Experimental results

Researchers measured PbZrO3 (perovskite) and found that its unit cell is a = 4.16 Å, c = 4.11 Å.
When Sn3P4 (P4Sn3 type) is measured, the unit cell is a = 4.43 Å.
When ThGeO4 (I41/amd, zircon (β), thermally prepared) is measured, the unit cell is a = 7.23 Å.
Researchers measured Pb3As5S10 (rathite III) and found that its unit cell is a = 24.52 Å, b = 7.91 Å, c = 8.43 Å.